For Cu₃AsS₃, the forbidden gap is 1.0 eV.

Take the forbidden gap of SrZnSnS₄ to be 2.83 eV.

The forbidden gap in BaAl₂S₄ amounts to around 4.1 eV.

Take the forbidden gap of CsTaGeS₅ to be 1.99 eV.